CuBr2 (short bonds of Jahn-Teller distorted octahedron, for Cu-Br) was studied experimentally, and its bond length equals 2.4 Å. As measured, DyNi2Si2 (I4/mmm, ThCr2Si2 type, for Si-Si) is found to have a bond length of 2.438 Å. As measured, Mn2GeO4 (Pbam, high-pressure form, orthorhombic, mean of six nearest O, for Mn-O) is found to have a bond length of 2.19 Å. As measured, CsCoCl3 (for Co-Cl, 298 K) is found to have a bond length of 2.447 Å. (NH4)2SbCl5 (apical bond of square-pyramidal SbCl5, for Sb-Cl) was studied experimentally, and its bond length equals 2.36 Å. As measured, Li2MnF5 (mean terminal Mn-F; bridging bonds longer, for Mn-F) is found to have a bond length of 1.847 Å. Tl (Im-3m, β, for Tl-Tl, 535 K) was studied experimentally, and its bond length equals 3.362 Å. CaBe2P2O8 (P21/c, hurlbutite, P2-O2, for P-O) was studied experimentally, and its bond length equals 1.55 Å. Zn3(BO3)2 (C2/c, monoclinic, Zn(1)-O(1), for Zn-O) was studied experimentally, and its bond length equals 1.987 Å. SnCl4(SeOCl2)2 (for Se-O) was studied experimentally, and its bond length equals 1.73 Å. As measured, Pb (for Pb-Pb) is found to have a bond length of 3.492 Å. Th2N2Sb (I4/mmm, U2N2Sb type, for Th-N) was studied experimentally, and its bond length equals 2.39 Å.